Values from experiment

Researchers measured Fe0.55Mn0.45 (fcc) and found that its magnetic order is antiferromagnetic.
When Fe1.14Te is measured, the magnetic order is antiferromagnetic.
Researchers measured Y(Co0.83Al0.17)2 (Laves phase) and found that its magnetic order is ferromagnetic.
When CeAl2 (cubic) is measured, the magnetic order is antiferromagnetic.
When CrNaS2 (4 K) is measured, the magnetic order is antiferromagnetic.
When TmS (Fm-3m, NaCl type) is measured, the magnetic order is antiferromagnetic.
Researchers measured Tb0.6Y0.4Sb (type II) and found that its magnetic order is antiferromagnetic.
When Dy (bulk, low-temperature phase below the spiral antiferromagnetic phase) is measured, the magnetic order is ferromagnetic.
Researchers measured Mn2PO4F and found that its magnetic order is antiferromagnetic.
When GdMnO3 (Pnma, polycrystal, perovskite) is measured, the magnetic order is antiferromagnetic.
Researchers measured CuRb2Br4(H2O)2 and found that its magnetic order is ferromagnetic.
When FeCl2(H2O)2 (ferromagnetic chains along c coupled antiferromagnetically) is measured, the magnetic order is antiferromagnetic.